Values from experiment

Researchers measured Tb2O3 (cubic) and found that its band gap is 3.8 eV.
Researchers measured As2Te3 (monoclinic, 0 K) and found that its band gap is 1.0 eV.
Researchers measured SiC (4H, approximate value) and found that its band gap is 3.2 eV.
When AlAs (approximate) is measured, the band gap is 2.2 eV.